Laboratory data

Pb3Sb8S15 (C2/c, at 700 nm, fülöppite, R2, higher polarised reflectance) was studied experimentally, and its reflectance equals 33.8 %.